composition	unit cell (experimental)
Ni2(CO3)(OH)2(H2O) (otwayite)	a = 10.18 Å, b = 27.4 Å, c = 3.22 Å